- Al (for Al): diffusion prefactor D0 (experimental) 0.137 cm²/s
- Al (for Cu): diffusion prefactor D0 (experimental) 0.085 cm²/s